Experimental results

Experiments find that Zr0.8Sn0.2TiO4 (ceramic, microwave frequency, hot forged at 1350 C) has a static permittivity of 38.
Experiment gives SiO2 (α-quartz, clamped, along c) a static permittivity of 4.6.
Experiment gives Mg3Gd4Al44O75 (ceramic, microwave frequency (GHz)) a static permittivity of 18.
Experiment gives NH4H2PO4 (at 1 MHz, in the basal plane, 298 K) a static permittivity of 56.
Experiments find that LiNbO3 (clamped, along a) has a static permittivity of 44.
Experiments find that NaF has a static permittivity of 4.9.
Experiments find that CuBr (at 500 kHz, 293 K) has a static permittivity of 8.
Experiments find that SiO2 (amorphous, film, gate oxide of silicon MOSFETs) has a static permittivity of 3.9.
Experiment gives BaTiO3 (ceramic, approximate, 298 K) a static permittivity of 1600.
Experiment gives GaSb (F-43m, zincblende, 4 K) a static permittivity of 16.
Experiment gives (Bi0.5Na0.5TiO3)0.94(BaTiO3)0.06 (at 1 kHz) a static permittivity of 826.
Experiment gives BaTiO3 (film, evaporated, at 1 kHz, 298 K) a static permittivity of 200.